Measured properties

CoS (precipitated, 298 K) was studied experimentally, and its formation enthalpy equals -21.4 kcal/mol.
NH4I (298 K) was studied experimentally, and its formation enthalpy equals -48.39 kcal/mol.
As measured, PuO1.61 (bcc cubic, corrected to 298 K; phase stable only above 620 K, 298 K) is found to have a formation enthalpy of -213.9 kcal/mol.
As measured, Al2Si2O5(OH)4 (kaolinite, 298 K) is found to have a formation enthalpy of -979.47 kcal/mol.
KF (Fm-3m, NaCl type, 298 K) was studied experimentally, and its formation enthalpy equals -136.2 kcal/mol.
As measured, YF3 (orthorhombic, 298 K) is found to have a formation enthalpy of -410.7 kcal/mol.
CaSiO3 (wollastonite, 298 K) was studied experimentally, and its formation enthalpy equals -390.6 kcal/mol.
LiF (Fm-3m, rock-salt, 298 K) was studied experimentally, and its formation enthalpy equals -146.5 kcal/mol.
KCl (298 K) was studied experimentally, and its formation enthalpy equals -105.7 kcal/mol.
Sc2(SO4)3 (298 K) was studied experimentally, and its formation enthalpy equals -881 kcal/mol.
As measured, FeI2 (298 K) is found to have a formation enthalpy of -27 kcal/mol.
As measured, SnO (298 K) is found to have a formation enthalpy of -68.4 kcal/mol.
As measured, AgBr (bromargyrite, 298 K) is found to have a formation enthalpy of -24 kcal/mol.
Fe(OH)2 (P-3m1, C6 type, 298 K) was studied experimentally, and its formation enthalpy equals -137.2 kcal/mol.
Fe7S8 (298 K) was studied experimentally, and its formation enthalpy equals -176 kcal/mol.
As measured, Ni5Si2 (298 K) is found to have a formation enthalpy of -72 kcal/mol.
As measured, MnO2 (β, rutile, 298 K) is found to have a formation enthalpy of -124.5 kcal/mol.
UO2 (298 K) was studied experimentally, and its formation enthalpy equals -259.3 kcal/mol.
VC0.88 (derived from equilibrium at 1200-1350 C, 298 K) was studied experimentally, and its formation enthalpy equals -24.1 kcal/mol.
As measured, ZrC (same value for samples ZrC0.93 and ZrC0.99, 298.15 K) is found to have a formation enthalpy of -47 kcal/mol.
As measured, Mn(NH3)Br2 (298.15 K) is found to have a formation enthalpy of -123.7 kcal/mol.
K2SiO3 (298 K) was studied experimentally, and its formation enthalpy equals -365.9 kcal/mol.
As measured, KCN is found to have a formation enthalpy of -28.5 kcal/mol.
As measured, Hg(N3)2 is found to have a formation enthalpy of 141.5 kcal/mol.
As measured, Rb2O (298 K) is found to have a formation enthalpy of -80 kcal/mol.
As measured, ThO2 (fluorite) is found to have a formation enthalpy of -292 kcal/mol.
As measured, TaB2 (hexagonal) is found to have a formation enthalpy of -52 kcal/mol.
Cd(CNS)2 (298 K) was studied experimentally, and its formation enthalpy equals 12.43 kcal/mol.
LiH (298 K) was studied experimentally, and its formation enthalpy equals -21.61 kcal/mol.
As measured, NaOH(H2O) is found to have a formation enthalpy of -173.24 kcal/mol.
As measured, KCNO is found to have a formation enthalpy of -102.5 kcal/mol.
CrO3 was studied experimentally, and its formation enthalpy equals -137.1 kcal/mol.